The forbidden gap is 0 eV for UCoGe and 0 eV for molybdenum digermanide (MoGe2).